Measured properties

TiO2 (rutile, 100 g load, mean value, natural mineral) was studied experimentally, and its Vickers hardness equals 1139 kgf/mm².

As measured, Mg12Nd (second-phase crystals in Mg alloy, 423 K) is found to have a Vickers hardness of 169 kgf/mm².

As measured, WC is found to have a Vickers hardness of 2350 kgf/mm².

MoB (δ, tetragonal, 0.1 kgf load) was studied experimentally, and its Vickers hardness equals 1570 kgf/mm².

USn3 (average microhardness) was studied experimentally, and its Vickers hardness equals 124 kgf/mm².

As measured, MoNbTaVW (polycrystal, cast, hot isostatically pressed and annealed, 298 K) is found to have a Vickers hardness of 553 kgf/mm².

As measured, Al2O3 (R-3c, corundum, microhardness) is found to have a Vickers hardness of 1800 kgf/mm².